Measured properties

compound & method & core-level binding energy [eV] \\
\hline
Tl (4s, for Tl) & experiment & 846 \\
Pr6O11 (Pr 3d main peak, before sputtering, C 1s at 284.6 eV, for Pr) & experiment & 933.8 \\
Pb0.98Ga0.02Te (3d3/2, for Te) & experiment & 582.7 \\
KNO3 (1s, C 1s = 285.0 eV reference, for N) & experiment & 407.5 \\